[measured] BP (drift, 300 K): electron mobility = 120 cm²/(V s)
[measured] PbSe (Fm-3m, halite, high purity, 300 K): electron mobility = 1500 cm²/(V s)
[measured] AgInSe2 (I-42d, chalcopyrite): electron mobility = 750 cm²/(V s)
[measured] Ge (bulk, undoped, 298 K): electron mobility = 3900 cm²/(V s)